Measured properties

composition, source, bulk modulus [GPa]
"MgCd3 (P63/mmc, Voigt average from measured stiffnesses)", measured, 40.1